- Mn3Cu0.5Ge0.5N (Pm-3m, powder, cubic antiperovskite): magnetic order (experimental) antiferromagnetic
- Mn(NH3)6Cl2 (below 0.60 K): magnetic order (experimental) antiferromagnetic
- Fe2O3 (α, with weak ferromagnetism): magnetic order (experimental) antiferromagnetic
- Ce (hexagonal close-packed): magnetic order (experimental) antiferromagnetic
- FeRh (ordered equiatomic alloy): magnetic order (experimental) antiferromagnetic
- La0.5Ca0.5MnO3 (CE type, charge- and orbital-ordered, zero field): magnetic order (experimental) antiferromagnetic
- La0.83Sr0.17MnO3: magnetic order (experimental) ferromagnetic
- FeH0.7 (ε (hcp)): magnetic order (experimental) ferromagnetic